Measured properties

According to lab measurements, Re (polycrystal, most strongly bound state (beta), for CO, 298 K) has a heat of adsorption of 54 kcal/mol. According to lab measurements, W (Im-3m, (110) face, bcc, for H) has a heat of adsorption of 68 kcal/mol. In the laboratory, Ir (per H atom, polycrystalline filament, for H, 1500 K) shows a heat of adsorption of 66 kcal/mol. In the laboratory, Mn (film, evaporated film, initial heat, for O2, 298 K) shows a heat of adsorption of 150 kcal/mol. According to lab measurements, ZnO (oxidised catalyst surface, initial differential heat, for C2H4, 273 to 293 K) has a heat of adsorption of 25 kcal/mol. In the laboratory, Pt ((111) face, fcc, for CO) shows a heat of adsorption of 32 kcal/mol. According to lab measurements, W (physisorption, for Ar) has a heat of adsorption of 1.9 kcal/mol. In the laboratory, W ((100) face, most strongly bound state, for CO, 298 K) shows a heat of adsorption of 82 kcal/mol.